Reported measurements

compound & method & Néel temperature [K] \\
\hline
HoNiGe (Pnma, TiNiSi type) & experiment & 2.75 \\
La0.6Y0.4TiO3 (Pnma) & experiment & 112 \\
Pt3Fe (Pm-3m, L1_2 (Cu3Au type), ordered alloy) & experiment & 170 \\
Sr2NiTeO6 (C2/m, powder, monoclinic double perovskite, nanocrystalline, 77 nm crystallites) & experiment & 35 \\
UNiSn (cubic) & experiment & 43 \\
GdFeO3 (Gd ordering, for Gd) & experiment & 2.16 \\
FeTiO3 (R-3, ilmenite, approximate) & experiment & 60 \\
LaCrO3 (perovskite) & experiment & 290 \\
BiFeO3 (perovskite, bulk, approximate) & experiment & 643 \\
LaFeAsO (powder) & experiment & 142 \\
HoMn0.3Cr0.7O3 (Pnma, orthorhombic GdFeO3 type, lower of two Néel temperatures (Mn/Cr and Ho moments order separately)) & experiment & 10 \\
Fe2Hf0.86Ta0.14 (hexagonal Laves phase, 120 degree frustrated antiferromagnetic state; ferromagnetic below 255 K) & experiment & 325 \\